Measured properties

SiC (ceramic, alpha, sintered, >98 wt% SiC, bulk density 3.14-3.18 g/cm3, 298 K) by measurement -> Poisson's ratio 0.142
CsCl (adiabatic, Hill average of single-crystal elastic constants, 298 K) by measurement -> Poisson's ratio 0.266
Al2O3 (ceramic, commercial grade AD-995, 298 K) by measurement -> Poisson's ratio 0.22
Y3Al5O12 (Nd-doped, about 1e20 per cm3) by measurement -> Poisson's ratio 0.25
BaF2 (Fm-3m, fluorite, Hill average, 298 K) by measurement -> Poisson's ratio 0.309
SiO2 (amorphous) by measurement -> Poisson's ratio 0.17
Pt (Fm-3m, fcc) by measurement -> Poisson's ratio 0.39
Ag0.43Pb18Sb1.2Te20 (polycrystal, hot-pressed) by measurement -> Poisson's ratio 0.28
Ta (polycrystal) by measurement -> Poisson's ratio 0.331
Al2O3 (ceramic, 99.9% pure, 298 K) by measurement -> Poisson's ratio 0.22
Ba8Cu5Si6Ge35 (clathrate, 298 K) by measurement -> Poisson's ratio 0.22
SiC (ceramic, β, sintered with B and C additives, about 98% dense) by measurement -> Poisson's ratio 0.16